{"formula": "Pd (Fm-3m, film, fcc, thin film irradiated by alpha particles, not bulk)", "source": "measured", "superconducting temperature [K]": 3.2}
{"formula": "ThSe", "source": "measured", "superconducting temperature [K]": 1.7}
{"formula": "Nb3S4 (Nb3Te4 type)", "source": "measured", "superconducting temperature [K]": 4}
{"formula": "RbCs2C60 (fcc)", "source": "measured", "superconducting temperature [K]": 33}
{"formula": "YBa1.92Sr0.08Cu3O7", "source": "measured", "superconducting temperature [K]": 89}
{"formula": "NbC0.919 (cubic)", "source": "measured", "superconducting temperature [K]": 7.2}
{"formula": "YBa2Cu2.97Fe0.03O7 (onset; nominal O7)", "source": "measured", "superconducting temperature [K]": 82}
{"formula": "TaGe2 (P6222, C40, bulk specimen)", "source": "measured", "superconducting temperature [K]": 1.9}
{"formula": "Ti0.7405Nb0.1200Mo0.1395 (annealed 1050 C and water quenched)", "source": "measured", "superconducting temperature [K]": 5.4}
{"formula": "Tl2Ba2CuO6 (p-type, unspecified oxygen excess)", "source": "measured", "superconducting temperature [K]": 80}
{"formula": "Al (bulk)", "source": "measured", "superconducting temperature [K]": 1.2}
{"formula": "SmFeAsO0.85F0.15", "source": "measured", "superconducting temperature [K]": 46}
{"formula": "LaOs4Sb12 (Im-3, filled skutterudite)", "source": "measured", "superconducting temperature [K]": 0.74}
{"formula": "Bi2Pd (Bi2Pd type, mC12)", "source": "measured", "superconducting temperature [K]": 1.7}
{"formula": "LiTi2O4 (Fd-3m, spinel)", "source": "measured", "superconducting temperature [K]": 12}
{"formula": "Hg2Na", "source": "measured", "superconducting temperature [K]": 1.6}
{"formula": "Pb (film)", "source": "measured", "superconducting temperature [K]": 7.5}
{"formula": "FeSe (monolayer, single-layer film on substrate, optimally vacuum annealed, approximate highest value)", "source": "measured", "superconducting temperature [K]": 65}
{"formula": "La1.85Sr0.15CuO4 (K2NiF4 type, slightly oxygen deficient, highest value)", "source": "measured", "superconducting temperature [K]": 35}
{"formula": "Ga", "source": "measured", "superconducting temperature [K]": 1.1}
{"formula": "Ti (zero field)", "source": "measured", "superconducting temperature [K]": 0.4}
{"formula": "Nb3Sn0.81Al0.19 (Pm-3n, Cr3Si type)", "source": "measured", "superconducting temperature [K]": 15}
{"formula": "Tl2Ba2Ca3Cu4O12 (Tl-2234, prepared from Tl:Ba:Ca:Cu = 1.5:2:3.5:4 mixture)", "source": "measured", "superconducting temperature [K]": 114}
{"formula": "Hg (α)", "source": "measured", "superconducting temperature [K]": 4.2}
{"formula": "Ba4C60 (onset)", "source": "measured", "superconducting temperature [K]": 6.5}
{"formula": "LaOs4As12 (Im-3, filled skutterudite)", "source": "measured", "superconducting temperature [K]": 3.2}
{"formula": "Nb3(Al0.2Sn0.2Ge0.2Ga0.2Si0.2) (Pm-3n, Cr3Si type)", "source": "measured", "superconducting temperature [K]": 9}
{"formula": "HgBa2CuO4 (Hg-1201, optimally doped)", "source": "measured", "superconducting temperature [K]": 94}
{"formula": "Mo3Si (Pm-3n, A15)", "source": "measured", "superconducting temperature [K]": 1.3}
{"formula": "YBa2(Cu0.99Zn0.01)3O7", "source": "measured", "superconducting temperature [K]": 78}
{"formula": "La80Ga20 (amorphous)", "source": "measured", "superconducting temperature [K]": 3.8}
{"formula": "Nb3Sn (before irradiation)", "source": "measured", "superconducting temperature [K]": 18}